In the laboratory, K2SnCl6 (Fm-3m, cubic I1_1) shows a density of 2.7 g/cm³.
In the laboratory, SiO2 (quartz, approximate average specific gravity of gem material) shows a density of 2.6 g/cm³.